Measured properties

formula, source, elastic constant C44 [GPa]
Y, experimental, 24.31
"Fe3O4 (magnetite, spinel, 298 K)", experimental, 98.7
Na2Al2Si3O10(H2O)2 (natrolite), experimental, 19.6
Au (fcc), experimental, 39.7
"CsMnBr3 (P63/mmc, 298 K)", experimental, 2.9
"Gd3Ga5O12 (Ia-3d, garnet)", experimental, 90.42
"Bi (trigonal, 293 K)", experimental, 11.3
"BeO (P63mc, wurtzite, 298 K)", experimental, 147.7
Pd (80 K), experimental, 70.2
CaO (1200 K), experimental, 73.48
"AlSb (F-43m, cubic ZnS structure)", experimental, 41.6
"Pb (adiabatic, 293 K)", experimental, 14.4